Measured properties

According to lab measurements, Pd3Co (for Pd) has an ordered moment of 0.45 μB.